Values from experiment

- PbFe6(SO4)4(OH)12 (at 589 nm, least principal value): refractive index (experimental) 1.786
- Na2ZrO3 (at 589 nm, greatest principal value): refractive index (experimental) 1.8
- Al4O4C (at 589 nm, orthorhombic, least principal value): refractive index (experimental) 1.985
- AgGaS2 (at 530 nm, in the basal plane, 293 K): refractive index (experimental) 2.65